formula & method & density [kg/m³] \\
\hline
La (α, hexagonal) & experiment & 6160 \\
Ti (hexagonal) & experiment & 4510 \\
H2O (ice, below melting point) & experiment & 910 \\
Ca4Al2O7(H2O)13 (AFm) & experiment & 2050 \\
Bi2O3 (P21/c, bismite, 298 K) & experiment & 9200 \\
Na2S2O3(H2O)5 (290 K) & experiment & 1730 \\
Se (at STP) & experiment & 4800 \\
Zr (293 K) & experiment & 6510 \\
CaSO4(H2O)2 (gypsum, approximate average value, 293 K) & experiment & 2310 \\
V (100 K) & experiment & 6070 \\
P (white (P4), 293 K) & experiment & 1820 \\
Sc2Si2O7 (C2/m, thortveitite) & experiment & 3390 \\
U & experiment & 19100 \\
K2SO4 (323 to 373 K) & experiment & 2660 \\
Na2CO3 (373 K) & experiment & 2510 \\
CuO (C2/c, tenorite) & experiment & 6450 \\